## Be3Al2Si6O18 (P6/mcc, beryl, adiabatic)
Experimental results
elastic constant C44: 66 GPa

## Mo (Im-3m, bcc, adiabatic, 300 K)
Experimental results
elastic constant C44: 109 GPa

## Ba2Si2TiO8 (fresnoite, constant electric field, 298 K)
Experimental results
elastic constant C44: 33 GPa

## PbS (cubic, 298 K)
Experimental results
elastic constant C44: 17.1 GPa

## CuGe2P3 (F-43m, E1, F-43m, 291 K)
Experimental results
elastic constant C44: 66.6 GPa

## NiZr2 (293 K)
Experimental results
elastic constant C44: 23.99 GPa

## Si0.50Ge0.50 (film, 80 A epitaxial film on Si(100), 298 K)
Experimental results
elastic constant C44: 67.3 GPa

## V3Si (Pm-3n, A15)
Experimental results
elastic constant C44: 81 GPa

## Cu0.9002Al0.0998
Experimental results
elastic constant C44: 76.6 GPa

## Pb (cubic)
Experimental results
elastic constant C44: 14.9 GPa

## Ag3SbS3 (pyrargyrite)
Experimental results
elastic constant C44: 11.6 GPa

## H2O (ice, adiabatic, artificial ice, corrected to -16 C, 257 K)
Experimental results
elastic constant C44: 2.89 GPa